Reported measurements

composition	melting point (lab-measured) [°C]
SrBr0.6I1.4 (solid solution, melting minimum)	470
Na3UF7	629
GaI3 (monoclinic)	212
TbS	1970